formula	melting point (lab-measured) [K]
FeO	1641
Li2CO3	1000
NbCl5	478
CoBr2	951.15
Zn60Mg30Y10 (icosahedral quasicrystal)	934
Gd	1600
Co2P2O7 (congruent)	1513
AsSe	573
TlCoSe2 (hexagonal, congruent)	650
CuGaTe2	1140
PbCl2 (Pnma, PbCl2 type)	771
SiI4	395.5
MgF2	1523
HfC	4162
Ni53.7Mn26.4Ga19.9 (solidification temperature on cooling, to partially disordered B2' phase)	1392
SnI4 (cubic)	418
Al (bulk, approximate value)	933
Li2Si2O5	1307
InCl3 (monoclinic)	856.15
CaFe2O4	1510
Cu2O (Pn-3m, cuprite)	1500
KMgCl3	755
Cu2O	1508
RbI (cubic)	929